Values from experiment

| compound | melting point [°C], experimental |
|---|---|
| MnI2 (incongruent) | 640 |
| BaS (cubic) | 2227 |
| NaClO4 | 468 |
| K2TaF7 | 771 |
| RbO2 | 540 |
| K2Bi8S13 | 713 |
| Zn(NO3)2(H2O)2 | 55 |
| AlTeI7 (incongruent) | 172 |
| FeMoO4 (monoclinic) | 1115 |
| WCl6 | 279 |
| CaBr2 (orthorhombic) | 760 |
| GaTe (C2/m) | 835 |
| Nb2C (β (hexagonal carbide), incongruent (peritectic)) | 3090 |
| GaLu (congruent) | 1350 |
| SiH2Br2 | -70.2 |
| NH4Cr(SO4)2(H2O)12 (cubic) | 100 |
| K3PuCl6 | 685 |
| H2NOH(HClO4) (orthorhombic) | 88 |
| SF4 | -124 |
| Ge3As2Te6 (incongruent) | 476 |
| Al (cubic close-packed) | 660 |
| Na6SnF8 | 279 |
| USi3 (cubic, incongruent (peritectic), approximate) | 1515 |
| TiO | 1737 |